composition	Néel temperature (experimental) [K]
FeGe	411
Gd2BaCuO5	12
Er (sinusoidal collinear to paramagnet)	85
FeCO3 (average of literature values for better specimens)	38.5
Bi1.98Ho0.02Fe4O9 (Pbam, ceramic)	253
Au2MnAl (Fm-3m, L2_1, lower transition, Curie temperature 233 K)	64
PuSb2 (Cmce, LaSb2 type)	21
URu2Si2 (I4/mmm, ThCr2Si2 type)	17
CsNi0.98Mg0.02F3 (CsNiF3 doped with 2% Mg, at 1 kOe, H perpendicular to c)	2.32
Ho (P63/mmc, hcp, approximate)	130
CeB6 (Pm-3m, antiferroquadrupolar order sets in first at 3.2 K)	2.3
ErBa2Cu3O7 (powder, Er sublattice ordering)	0.618
Lu2Fe16.5Ru0.5	208
Pr0.68Ca0.32MnO3 (approximate, charge- and orbital-ordered state)	140
Rb2CuCl3Br	15.2
HoRu2Si2	19
LiMnPO4	35
UPt3 (hcp)	5
UAs0.30P0.70	116
HoBa2Cu3O7 (ordering of the Ho sublattice, for Ho)	0.2
ErOs2Si2	4
Ho	133
FeS	589
NH4CoF3	124
Ce3Sn7 (Ce3Sn7 type)	5.3
KMnF3 (perovskite)	88
MnAu (approximate; slow-cooled and quenched specimens)	500
GdMn2Si2 (Mn sublattice; ferromagnetic at low temperature)	453
DyBa2Cu3O6.95 (Dy sublattice ordering)	0.9
Cr3GeN (tetragonal distorted perovskite, stuffed U3Si type)	418
PrNi2B2C (approximate magnetic ordering temperature)	4
NiCrO3 (approximate)	250